Laboratory data

Task: give the experimental result for MgAl2O4 (adiabatic, 1000 K).
Answer: bulk modulus 191.3 GPa

Q: What bulk modulus has been measured for Cu?
A: 140 GPa.

Q: What bulk modulus has been measured for CeCu2Si2?
A: 110 GPa.

Q: What bulk modulus has been measured for Fe3C (Pnma, cementite, paramagnetic, equation-of-state fit, 300 K)?
A: 161 GPa.

Q: What bulk modulus has been measured for CaSO4 (anhydrite)?
A: 54 GPa.

Q: What bulk modulus has been measured for PbF2 (cubic, 300 K)?
A: 61.1 GPa.

Q: What bulk modulus has been measured for Si (isotropic aggregate from single-crystal data)?
A: 97.9 GPa.

Task: give the experimental result for Si3N4 (ceramic, average over several tests).
Answer: bulk modulus 216 GPa

Q: What bulk modulus has been measured for Ta2AlC?
A: 251 GPa.

Task: give the experimental result for CuBr (F-43m, zincblende).
Answer: bulk modulus 39 GPa

Task: give the experimental result for MgO (Fm-3m, polycrystal, periclase, isothermal, 298 K).
Answer: bulk modulus 160.1 GPa

Q: What bulk modulus has been measured for NiZr2 (I4/mcm, CuAl2 (C16) type, extrapolated to 0 K)?
A: 119 GPa.